Experimental results

- NbC0.97 (ceramic, hot-pressed, corrected to zero porosity, 298 K): shear modulus (experimental) 184 GPa